Measurements on Cu5FeS4 (low-bornite (tetragonal), natural specimen, 298 K) yield a unit cell of a = 10.94 Å, c = 21.88 Å.

Measurements on UO3 (γ, monoclinic pseudo-tetragonal cell, gamma 90.34 deg) yield a unit cell of a = 6.89 Å, b = 6.89 Å, c = 19.94 Å.

By experiment, one obtains for Ge3Li2ZnO8 (ordered spinel) a unit cell of a = 8.19 Å.

By experiment, one obtains for FeTe2 (marcasite) a unit cell of a = 6.26 Å, b = 5.25 Å, c = 3.87 Å.

Measurements on RhSb3 (Im-3, skutterudite, 298 K) yield a unit cell of a = 9.232 Å.

Measurements on Ca15(CBN)6(C2)2F2 (cubic) yield a unit cell of a = 16.536 Å.

By experiment, one obtains for SmRh1.2Sn4.3 (Pm-3n, Pr3Rh4Sn13 type) a unit cell of a = 9.657 Å.

By experiment, one obtains for CaAl2O4 (monoclinic) a unit cell of a = 8.7 Å, b = 8.09 Å, c = 15.21 Å.

By experiment, one obtains for NaSn9Pb9BiTe20 (polycrystal, cubic) a unit cell of a = 6.412 Å.

By experiment, one obtains for CsInSnSe4 (orthorhombic) a unit cell of a = 18.665 Å.

By experiment, one obtains for CuFe2S3 (cubanite, Pcmn setting) a unit cell of a = 6.457 Å, b = 11.093 Å, c = 6.223 Å.

Measurements on Sr1.273CoO3 (2H-BaNiO3-related modulated composite, commensurate approximation, 11 times CoO3 subcell c1) yield a unit cell of c = 27.9 Å.

By experiment, one obtains for MgTiO3 (R-3, ilmenite) a unit cell of a = 5.055 Å, c = 13.899 Å.

Measurements on GdF3 yield a unit cell of a = 6.571 Å, b = 6.985 Å, c = 4.393 Å.

Measurements on Al12Re (Im-3, cubic) yield a unit cell of a = 7.528 Å.

By experiment, one obtains for OsSb2 (loellingite) a unit cell of b = 6.688 Å.

Measurements on La2Ni2Mg (P4/mbm, Mo2FeB2 type) yield a unit cell of a = 7.654 Å.

Measurements on PrCd (Pm-3m, B2 (CsCl type)) yield a unit cell of a = 3.82 Å.

Measurements on NpCoGa5 (P4/mmm, HoCoGa5 type) yield a unit cell of a = 4.237 Å, c = 6.787 Å.

By experiment, one obtains for K3TbF7 (Fm-3m, cubic) a unit cell of a = 9.085 Å.

By experiment, one obtains for TaS3 (orthorhombic) a unit cell of a = 36.804 Å, b = 3.34 Å, c = 15.173 Å.

By experiment, one obtains for Al(OH)(UO2)3(OH)2(PO4)2(H2O)5.5 (mundite) a unit cell of a = 17.08 Å, b = 30.98 Å, c = 13.76 Å.

Measurements on PbBi2S4 (galenobismutite) yield a unit cell of a = 11.815 Å.

By experiment, one obtains for TaFeTe4 (β, after heating to 450 °C, coexisting with α phase) a unit cell of a = 3.646 Å.